| Crystal | Band gap (eV) |
|---|---|
| thulium(II) telluride (TmTe) | 0.3 |
| TmMo₆Se₈ | 0 |
| CdTm₂S₄ | 2.4 |
| thulium sesquioxide (Tm₂O₃) | 5.4 |
| dithulium trisulfide | 2.43 |
| UCoGe | 0 |